composition & method & optical gap [eV] \\
\hline
CuInSe2 (film, 6.4e+18 carriers per cm³, p-type, screen printed and sintered at 700 C) & experiment & 1.0 \\
OsAs2 (approximate, diffuse reflectance, 298 K) & experiment & 0.9 \\
TiO2 (I41/amd, film, anatase, direct Tauc plot, deposited at 400 °C on glass, annealed at 500 °C, Tauc plot) & experiment & 3.3 \\
EuSe (fcc, 4f7 to 5d t2g gap) & experiment & 1.8 \\